Experimental results

Task: give the experimental result for W (clean surface).
Answer: work function 4.53 eV

Task: give the experimental result for K (Im-3m, A2 (bcc)).
Answer: work function 2.25 eV

Q: What work function has been measured for TiN (device electrode)?
A: 3.9 eV.

Q: What work function has been measured for VC0.77 (approximate)?
A: 4.02 eV.